Task: give the experimental result for MoCl4 (α, 298.15 K).
Answer: formation enthalpy -479.5 kJ/mol

Q: What formation enthalpy has been measured for Ca(IO3)2 (P21/c, lautarite, 298.15 K)?
A: -1003 kJ/mol.

Q: What formation enthalpy has been measured for K2S2O8?
A: -1961.1 kJ/mol.

Task: give the experimental result for EuCl3(H2O)6 (298 K).
Answer: formation enthalpy -2785 kJ/mol

Q: What formation enthalpy has been measured for NaAlSi3O8 (low albite, 298 K)?
A: -3922 kJ/mol.

Q: What formation enthalpy has been measured for K2Cr2O7 (298 K)?
A: -2045 kJ/mol.

Q: What formation enthalpy has been measured for PbO2 (P42/mnm, plattnerite, 298.15 K)?
A: -274.4 kJ/mol.

Q: What formation enthalpy has been measured for Ca5Si6O17(H2O)10.5 (298 K)?
A: -12181 kJ/mol.

Task: give the experimental result for UN (298.15 K).
Answer: formation enthalpy -290 kJ/mol

Q: What formation enthalpy has been measured for MgCl2(H2O)1 (298 K)?
A: -966.16 kJ/mol.

Task: give the experimental result for TaB2 (hexagonal).
Answer: formation enthalpy -193.8 kJ/mol

Task: give the experimental result for PCl5 (298 K).
Answer: formation enthalpy -444 kJ/mol

Task: give the experimental result for Ca2SiO4 (β, 298 K).
Answer: formation enthalpy -2308.5 kJ/mol

Q: What formation enthalpy has been measured for PbO2 (298 K)?
A: -276.65 kJ/mol.

Task: give the experimental result for CoTe (298 K).
Answer: formation enthalpy -39 kJ/mol

Task: give the experimental result for AgI (298 K).
Answer: formation enthalpy -62.38 kJ/mol

Task: give the experimental result for Fe3O4 (Fd-3m, magnetite, 298 K).
Answer: formation enthalpy -1108.8 kJ/mol

Task: give the experimental result for Al2SiO5 (andalusite, 298 K).
Answer: formation enthalpy -2590 kJ/mol

Q: What formation enthalpy has been measured for AlCl3(H2O)6 (R-3c, chloraluminite, 298 K)?
A: -2683 kJ/mol.

Task: give the experimental result for NH4N3 (solid, 298 K).
Answer: formation enthalpy 115.5 kJ/mol

Q: What formation enthalpy has been measured for FeS (298 K)?
A: -101.67 kJ/mol.

Q: What formation enthalpy has been measured for ZrBr4 (Pa-3, cubic, 298 K)?
A: -760.7 kJ/mol.

Q: What formation enthalpy has been measured for Ba3PuO6 (298.15 K)?
A: -2997 kJ/mol.

Q: What formation enthalpy has been measured for LiCl (powder, 298.15 K)?
A: -408.27 kJ/mol.